Experimental results

Fe(N2H5)2(SO4)2 (printed as critical temperature; linear-chain magnet) by measurement -> Néel temperature 6 K
Ce2Ni1.04Pd0.96Sn by measurement -> Néel temperature 1.2 K
NdRu2Al10 (Cmcm, YbFe2Al10 type, highest of three successive transitions, zero field) by measurement -> Néel temperature 2.4 K
CeOs2Al10 (midpoint of jump in C/T) by measurement -> Néel temperature 28.5 K
CeB6 (Pm-3m, dipolar antiferromagnetic order, zero field) by measurement -> Néel temperature 2.3 K
PuH2 (Fm-3m, CaF2 type) by measurement -> Néel temperature 30 K
Fe0.75Ti0.25OF (P42/mnm, rutile, approximate) by measurement -> Néel temperature 100 K
ErNi2B2C (LuNi2B2C type, incommensurate spin density wave order; weak ferromagnetism below 2.3 K) by measurement -> Néel temperature 6 K
Rb2CoF4 by measurement -> Néel temperature 102.96 K
FeOOH (lepidocrocite) by measurement -> Néel temperature 77 K
Cr0.99Rh0.01 by measurement -> Néel temperature 548 K
HoPO4 (zircon) by measurement -> Néel temperature 1.39 K